Laboratory data

By experiment, one obtains for NaCN a heat of fusion of 15.481 kJ/mol.